Values from experiment

FeF2 (distorted rutile, four longer Fe-F bonds, for Fe-F) by measurement -> bond length 2.1 Å
K2Mo8O16 (Mo(2)-Mo(2'), distorted clusters, for Mo-Mo) by measurement -> bond length 2.5 Å
SiO2 (α-quartz, shorter of two Si-O bonds, for Si-O, 298 K) by measurement -> bond length 1.6 Å
NaMnF4 (long equatorial bond, Jahn-Teller elongated, for Mn-F, 70 K) by measurement -> bond length 2.2 Å
CaAl2Si2O8 (anorthite, mean of four bonds, tetrahedral Al site 00i0, for Al-O) by measurement -> bond length 1.8 Å
MnF2 (P42/mnm, rutile, for Mn-F) by measurement -> bond length 2.1 Å
MnCl2(H2O)4 (P21/c, α, mean of four Mn-O distances, for Mn-O, 298 K) by measurement -> bond length 2.2 Å
Ho (P63/mmc, α (hcp), mean over the 12 nearest neighbours, for Ho-Ho, 298 K) by measurement -> bond length 3.5 Å
NiS (P63/mmc, α, NiAs type, metallic phase, for Ni-Ni, along c) by measurement -> bond length 2.7 Å
V7S8 (P3221, eliopoulosite, mean for V5 site, natural sample with minor Ni, Fe, for V-S) by measurement -> bond length 2.4 Å
LiCrS2 (P-3m1, ordered NiAs type, for Cr-S) by measurement -> bond length 2.4 Å
SiO1.1 (amorphous, film, vacuum-deposited by electron beam evaporation, for Si-O) by measurement -> bond length 1.6 Å